Measured properties

Ru0.25Pd0.25Fe0.25Ni0.25Sb3 (skutterudite, lattice part) | measured | thermal conductivity 2.4 W/(m K)
(Sm0.2Eu0.2Tb0.2Dy0.2Lu0.2)2Zr2O7 (1273 K) | measured | thermal conductivity 0.86 W/(m K)
WS2 (film, CVD, 2 layers, approximate, in the basal plane, 300 K) | measured | thermal conductivity 53 W/(m K)
ZrN | measured | thermal conductivity 13.82 W/(m K)
Zn (commercial rolled, 293 K) | measured | thermal conductivity 108 W/(m K)
Y2O3 (ceramic, black, H2-treated, 99% purity, 0.5-4% porosity, 293 K) | measured | thermal conductivity 18.9 W/(m K)
ThO2 (fcc) | measured | thermal conductivity 10 W/(m K)
C (graphite, pyrolytic, in the basal plane, 100 K) | measured | thermal conductivity 4980 W/(m K)
Si3N4 (ceramic, hot pressed, 300 to 600 K) | measured | thermal conductivity 20 W/(m K)
Y3Al5O12 (undoped host) | measured | thermal conductivity 13 W/(m K)
CePO4 (P21/c, monazite, 773 K) | measured | thermal conductivity 1.81 W/(m K)
SnSe (polycrystal, 2.2e+15 carriers per cm³, n-type, 1% Sb-doped, sintered nanostructured, 300 K) | measured | thermal conductivity 0.63 W/(m K)
V (293 K) | measured | thermal conductivity 29.3 W/(m K)
Ge2Sb2Te5 (amorphous, film, 298 K) | measured | thermal conductivity 0.18 W/(m K)
BeO (600 K) | measured | thermal conductivity 114 W/(m K)
GaAs (300 K) | measured | thermal conductivity 55 W/(m K)
SiO2 (quartz, in the basal plane, 323 K) | measured | thermal conductivity 5.6 W/(m K)
Cu0.84Au0.16 (total conductivity, 90 K) | measured | thermal conductivity 31 W/(m K)
ThO2 (ceramic, rough guide value, 673 K) | measured | thermal conductivity 5.8 W/(m K)
UO2.11 (3.6% porosity, 670 K) | measured | thermal conductivity 2.7 W/(m K)
Be (α hcp) | measured | thermal conductivity 210 W/(m K)
MgO (100 K) | measured | thermal conductivity 260 W/(m K)
Si3N4 (film, cross-plane, 0.5-2.0 um sputtered film on silicon) | measured | thermal conductivity 0.15 W/(m K)
GaP (polycrystal, 300 K) | measured | thermal conductivity 54.4 W/(m K)